In the laboratory, Pb3O4 (298 K) shows a formation enthalpy of -723.9 kJ/mol.
According to lab measurements, LaNi4Cu (298 K) has a formation enthalpy of -143.1 kJ/mol.